Reported measurements

When NaI (film, 298 K) is measured, the zone-centre TO phonon is 116 cm⁻¹.
When CaF2 (Fm-3m, fluorite, 298 K) is measured, the zone-centre TO phonon is 261 cm⁻¹.
Researchers measured ZnSe (cubic) and found that its zone-centre TO phonon is 206 cm⁻¹.
Researchers measured CdTe (F-43m, zincblende, 298 K) and found that its zone-centre TO phonon is 139 cm⁻¹.
When LiH (not a low-temperature value) is measured, the zone-centre TO phonon is 590 cm⁻¹.
Researchers measured AlN (P63mc, film, wurtzite, E1, sputtered film with residual stress) and found that its zone-centre TO phonon is 667 cm⁻¹.
Researchers measured InSb (p-type, 298 K) and found that its zone-centre TO phonon is 180 cm⁻¹.
When InP (300 K) is measured, the zone-centre TO phonon is 303 cm⁻¹.
When SiC is measured, the zone-centre TO phonon is 793.1 cm⁻¹.
When Mg2Si (Fm-3m, fluorite, infrared-active F1u mode) is measured, the zone-centre TO phonon is 267 cm⁻¹.
Researchers measured CsF (Fm-3m, film, NaCl structure, 298 K) and found that its zone-centre TO phonon is 127 cm⁻¹.
When ZnS0.072Se0.928 (lower-frequency of two TO modes) is measured, the zone-centre TO phonon is 207 cm⁻¹.
Researchers measured Ge and found that its zone-centre TO phonon is 304.6 cm⁻¹.
When CsCl (table mostly at 300 K) is measured, the zone-centre TO phonon is 101 cm⁻¹.
When GaN (P63mc, film, wurtzite, E1, film on sapphire) is measured, the zone-centre TO phonon is 562 cm⁻¹.
When LiCl (300 K) is measured, the zone-centre TO phonon is 202.4 cm⁻¹.
Researchers measured AlSb and found that its zone-centre TO phonon is 318 cm⁻¹.
When Si (Fd-3m, diamond, zone-centre optical mode, TO and LO degenerate) is measured, the zone-centre TO phonon is 520 cm⁻¹.
Researchers measured ZnS (cubic, 298 K) and found that its zone-centre TO phonon is 271 cm⁻¹.
Researchers measured RbCl (Fm-3m, NaCl structure, 80 K) and found that its zone-centre TO phonon is 124 cm⁻¹.
When CdTe is measured, the zone-centre TO phonon is 141.1 cm⁻¹.
Researchers measured C (Fd-3m, diamond, CVD crystal, residual stress about -0.05 GPa, 298 K) and found that its zone-centre TO phonon is 1332.4 cm⁻¹.
When MgO (Fm-3m, NaCl type) is measured, the zone-centre TO phonon is 403 cm⁻¹.
When SrF2 (Fm-3m, fluorite, 100 K) is measured, the zone-centre TO phonon is 224 cm⁻¹.